Experimental results

compound, source, refractive index
"Cu3AsS4 (Pmn21, enargite, greatest principal value)", lab-measured, 3.12
"Fe3Al2(SiO4)3 (at 589 nm, almandine garnet, natural mineral)", lab-measured, 1.83
"HFeO2 (at 589 nm, goethite, mineral)", lab-measured, 2.41
"Al2O3 (R-3c, sapphire, approximate)", lab-measured, 1.7
"PbO (at 589 nm, litharge, tetragonal, least principal value)", lab-measured, 2.535
"Cr2O3 (film, at 8000 nm, e-beam evaporated)", lab-measured, 2.1
"PbSiO3 (at 589 nm, greatest principal value)", lab-measured, 1.968
"Na2SO4 (thenardite, single listed value)", lab-measured, 1.477
"Be3Al2Si6O18 (at 589 nm, beryl, synthetic emerald, least principal value)", lab-measured, 1.56
"Ge (film, at 2500 nm, indicative, varies with preparation)", lab-measured, 4.5
"Ga2O3 (β, monoclinic, least principal value)", lab-measured, 1.93
Na (at 665 nm), lab-measured, 0.051
"Na6Mg(SO4)4 (at 589 nm, vanthoffite)", lab-measured, 1.488
"SrSO4 (at 589 nm, greatest principal value, 298 K)", lab-measured, 1.631
"CaB2(SiO4)2 (at 589 nm, least principal value)", lab-measured, 1.63
"NaCa3(UO2)(CO3)3(SO4)F(H2O)10 (at 589 nm, least principal value)", lab-measured, 1.489